## AgBr (collinear interstitialcy, for Ag)
Experimental results
interstitial migration energy: 0.043 eV